YBa2Cu3O6.65 (powder) was studied experimentally, and its superconducting temperature equals 61 K.

YBa2Cu3O7 (film, zero resistance, best film on (100) MgO) was studied experimentally, and its superconducting temperature equals 89 K.

Mo3Os (Pm-3n, A15, annealed at 1100 C, order parameter 0.85) was studied experimentally, and its superconducting temperature equals 12.1 K.

As measured, Nb (film, rf sputtered, 100 nm thick, resistivity ratio 2.83) is found to have a superconducting temperature of 8.8 K.